{"formula": "CaMn4Si5O15 (rhodonite)", "source": "experimental", "density [g/cm³]": 3.67}
{"formula": "NdBr3 (orthorhombic, 298 K)", "source": "experimental", "density [g/cm³]": 5.3}
{"formula": "PbCO3 (cerussite, approximate specific gravity of mineral)", "source": "experimental", "density [g/cm³]": 6.5}
{"formula": "Ho2O3 (Ia-3, Mn2O3 type, 298 K)", "source": "experimental", "density [g/cm³]": 8.414}
{"formula": "Al2O3 (α (corundum), 298 K)", "source": "experimental", "density [g/cm³]": 3.97}
{"formula": "Ca6(H2O)6Mn9O6(PO4)9(H2O)3 (Cc, robertsite)", "source": "experimental", "density [g/cm³]": 3.13}
{"formula": "Cd0.8Zn0.2Te (300 K)", "source": "experimental", "density [g/cm³]": 6}
{"formula": "Tl2SnSe3 (tetragonal, calculated from X-ray cell)", "source": "experimental", "density [g/cm³]": 7.23}
{"formula": "S4N4H4 (Pnma, orthorhombic)", "source": "experimental", "density [g/cm³]": 1.88}
{"formula": "SiC (α, hexagonal, theoretical density)", "source": "experimental", "density [g/cm³]": 3.21}
{"formula": "Cu2O (Pn-3m, cuprite, given as specific gravity)", "source": "experimental", "density [g/cm³]": 6.1}
{"formula": "MnB (Pnma, FeB type, X-ray density)", "source": "experimental", "density [g/cm³]": 6.37}
{"formula": "CsSmSiS4 (orthorhombic, X-ray density)", "source": "experimental", "density [g/cm³]": 3.814}
{"formula": "Y3Al5O12 (170 K)", "source": "experimental", "density [g/cm³]": 4.563}
{"formula": "ZnS (sphalerite, CVD material)", "source": "experimental", "density [g/cm³]": 4.04}
{"formula": "Ta2O5 (full-density reference state)", "source": "experimental", "density [g/cm³]": 8.2}
{"formula": "Al(UO2)3O(PO4)2(OH)(H2O)7 (upalite, monoclinic, calculated from X-ray cell)", "source": "experimental", "density [g/cm³]": 3.94}
{"formula": "Al2(PO4)(VO4)(H2O)8 (schoderite, monoclinic)", "source": "experimental", "density [g/cm³]": 1.88}
{"formula": "Ca3Cr2(SiO4)3 (Ia-3d, uvarovite, natural gem)", "source": "experimental", "density [g/cm³]": 3.77}
{"formula": "TaN (hexagonal, directly measured, not X-ray density)", "source": "experimental", "density [g/cm³]": 14.1}
{"formula": "BaPt(OH)6(H2O) (P21/m, monoclinic, directly measured, not from X-rays)", "source": "experimental", "density [g/cm³]": 4.66}
{"formula": "Gd2SiO5 (Ce-activated)", "source": "experimental", "density [g/cm³]": 6.7}
{"formula": "Ni3Si (Pm-3m, Cu3Au type)", "source": "experimental", "density [g/cm³]": 7.905}
{"formula": "MnS (specific gravity relative to water)", "source": "experimental", "density [g/cm³]": 4}